Laboratory data

composition & method & density [g/cm³] \\
\hline
Ag2SO4 (orthorhombic, 302.4 K) & experiment & 5.45 \\
CaB6O8(OH)4(H2O)3 (P21/c, gowerite, measured specific gravity) & experiment & 2 \\
NaMnCl3 (R-3, ilmenite type, 293 K) & experiment & 2.62 \\
Na2SO4 (I, 993 K) & experiment & 2.64 \\
Ga2O3 (R-3c, α) & experiment & 6.44 \\
TiBr4 (β, cubic, 298 K) & experiment & 3.37 \\
K5ThF9 (Cmc21, calculated from X-ray cell) & experiment & 3.66 \\
SiC (R3m, 15R, 298 K) & experiment & 3.2151 \\
Sm (α, hexagonal, 293 K) & experiment & 7.536 \\
MgB6O7(OH)6(H2O)2 (Pbca, aksaite, calculated from X-ray cell) & experiment & 1.975 \\
La4Si3O12 (hexagonal) & experiment & 5.3 \\
Cr2AlC (polycrystal) & experiment & 5.24 \\
Pb5Sb8S17 (plagionite) & experiment & 5.58 \\
Ga (302.75 K) & experiment & 5.877 \\
Y2(SO4)3 & experiment & 2.612 \\
ZnS (P63mc, wurtzite, 298 K) & experiment & 4.09 \\